{"formula": "Al2O3 (2123 K)", "source": "measured", "mean surface energy [J/m²]": 0.95}
{"formula": "Fe (bcc)", "source": "measured", "mean surface energy [J/m²]": 2.1}
{"formula": "Au", "source": "measured", "mean surface energy [J/m²]": 1.4}
{"formula": "Al (at 23-32% of melting temperature, possibly oxidized surface)", "source": "measured", "mean surface energy [J/m²]": 1.1}